Experimental results

compound, source, unit cell
Ca2Si (PbCl2 type), measured, "a = 9 Å, b = 7.66 Å, c = 4.8 Å"
"Ni3Ti (eta, hexagonal)", measured, "a = 5.11 Å, c = 8.31 Å"
Ca2FeMnO5 (brownmillerite), measured, "a = 5.33 Å, b = 15.39 Å, c = 5.48 Å"
"Ti0.82Mn0.18 (Im-3m, bcc (βTi))", measured, a = 3.2 Å
F (α), measured, "a = 5.5 Å, b = 3.28 Å, c = 7.28 Å"
LaB4 (tetragonal), measured, "a = 7.32 Å, c = 4.18 Å"
PbBi4Te7 (trigonal), measured, a = 4.42 Å
"AgZn (Pm-3m, β', CsCl type, 298 K)", measured, a = 3.16 Å